Experimental results

Researchers measured Li0.5Al2.5O4 (spinel) and found that its unit cell is a = 7.91 Å. Researchers measured BaTiO3 (tetragonal, 293 K) and found that its unit cell is a = 3.99 Å, c = 4.03 Å. Researchers measured Ar (Fm-3m, fcc) and found that its unit cell is a = 5.3 Å. When DyBi (Fm-3m, NaCl type, 298 K) is measured, the unit cell is a = 6.25 Å. Researchers measured NaMn(H2O)2(BP2O8)(H2O) (hexagonal, 100 K) and found that its unit cell is a = 9.6 Å, c = 16.04 Å. When K4CdCl6 (R-3c) is measured, the unit cell is c = 14.9 Å. Researchers measured NaBH4 (P42/nmc, low-temperature tetragonal, below 190 K) and found that its unit cell is a = 4.33 Å. Researchers measured Pu (β, monoclinic) and found that its unit cell is a = 9.23 Å, b = 10.45 Å. Researchers measured Gd4Si2O7N2 and found that its unit cell is a = 7.66 Å, b = 10.52 Å, c = 10.93 Å. When Ba2Nd3F(SiO4)3 (P63/m, apatite) is measured, the unit cell is a = 9.8 Å, c = 7.18 Å. When U0.39Zr0.61Al2 (Fd-3m, MgCu2 type (C15)) is measured, the unit cell is a = 7.59 Å. When Gd (P63/mmc, hcp) is measured, the unit cell is a = 3.62 Å, c = 5.75 Å. When Cu2Al2(AsO4)2(OH)4(H2O) (luetheite, monoclinic) is measured, the unit cell is a = 14.74 Å, b = 5.09 Å, c = 5.6 Å. When BiF3 (P-43m, α, gananite) is measured, the unit cell is a = 5.83 Å. Researchers measured Mg3B7O13Cl (boracite, orthorhombic) and found that its unit cell is a = 8.54 Å, b = 8.54 Å, c = 12.1 Å. Researchers measured Zr0.19Rh0.81 (Pm-3m, Cu3Au type, quenched from 1000 C) and found that its unit cell is a = 3.89 Å. Researchers measured BiIn (P4/nmm, PH4I type (B10)) and found that its unit cell is a = 5 Å, c = 4.77 Å. Researchers measured PdCuBiS3 (malyshevite) and found that its unit cell is a = 7.54 Å, b = 6.48 Å, c = 11.52 Å. When CuTbPbS3 (orthorhombic) is measured, the unit cell is a = 3.94 Å, b = 12.88 Å, c = 10.26 Å. When Ce (Fm-3m, fcc, low-temperature fcc phase, stable below the dhcp phase) is measured, the unit cell is a = 4.85 Å. When Cs (bcc) is measured, the unit cell is a = 6.04 Å. Researchers measured Pd11Sb2As2 (Fd-3m, isomertieite) and found that its unit cell is a = 12.28 Å. Researchers measured Fe3O4 (magnetite) and found that its unit cell is a = 8.39 Å. Researchers measured Zn3N2 (Ia-3, anti-Mn2O3 type) and found that its unit cell is a = 9.78 Å. Researchers measured PbZr0.6Ti0.4O3 (R3c, powder, rhombohedral, 10 K) and found that its unit cell is a = 5.76 Å, c = 14.24 Å. When YbGaMnO4 (R-3m, (1,1)-type) is measured, the unit cell is a = 3.44 Å. Researchers measured AgNbO3 (monoclinic perovskite) and found that its unit cell is a = 7.89 Å, b = 15.66 Å, c = 7.89 Å. When Ni45.0Mn27.5Ga21.7Co5.8 (orthorhombic nonmodulated martensite, 298 K) is measured, the unit cell is b = 5.57 Å. Researchers measured Cu4Mn3Bi4 (Fm-3m, powder, 80 K) and found that its unit cell is a = 12.13 Å. Researchers measured Cu2FeSiS4 (orthorhombic) and found that its unit cell is b = 6.42 Å. Researchers measured AlO(OH) (powder, boehmite (γ), natural) and found that its unit cell is a = 3.7 Å, b = 12.23 Å, c = 2.87 Å. Researchers measured CrO2 (P42/mnm, rutile) and found that its unit cell is a = 4.42 Å.